TaC by measurement -> linear thermal expansion coefficient 6.48 10⁻⁶/K
Be (polycrystal, commercial wire) by measurement -> linear thermal expansion coefficient 11.6 10⁻⁶/K
Te (polycrystal, approximate) by measurement -> linear thermal expansion coefficient 16.5 10⁻⁶/K
Ca5(PO4)3OH (ceramic, hydroxyapatite, typical value, medical grade ceramic) by measurement -> linear thermal expansion coefficient 11 10⁻⁶/K
Mo (bcc, 298 K) by measurement -> linear thermal expansion coefficient 5.4 10⁻⁶/K
Mg (along c, 323 to 523 K) by measurement -> linear thermal expansion coefficient 29.3 10⁻⁶/K
Al (linear coefficient at 0 C, 273 K) by measurement -> linear thermal expansion coefficient 21.7 10⁻⁶/K
Al2O3 (ceramic, with 2% Y2O3, 92.5% dense, 298 to 673 K) by measurement -> linear thermal expansion coefficient 8 10⁻⁶/K